Reported measurements

According to lab measurements, Ti (P63/mmc, α, for O, 973 to 1073 K) has a diffusion prefactor D0 of 1.6 cm²/s.
According to lab measurements, Ti (polycrystal, β, high-energy term of two-exponential fit, for Ti, 1171 to 1813 K) has a diffusion prefactor D0 of 1.09 cm²/s.
According to lab measurements, Ni (chemical diffusion, dilute solute, for C, 1003 to 1293 K) has a diffusion prefactor D0 of 2.48 cm²/s.
In the laboratory, Ni0.8152Mn0.1681Cu0.0167 (for Mn) shows a diffusion prefactor D0 of 0.21 cm²/s.
According to lab measurements, Cr0.378Ni0.622 (polycrystal, for Cr, 1223 to 1633 K) has a diffusion prefactor D0 of 0.2 cm²/s.
According to lab measurements, Si (diamond, interstitial oxygen, for O) has a diffusion prefactor D0 of 0.13 cm²/s.
In the laboratory, Be (for Be, 838 to 1338 K) shows a diffusion prefactor D0 of 0.52 cm²/s.
In the laboratory, InAs (for S) shows a diffusion prefactor D0 of 6.78 cm²/s.
According to lab measurements, Fe0.791Cr0.209 (for Fe, 973 to 1098 K) has a diffusion prefactor D0 of 0.22 cm²/s.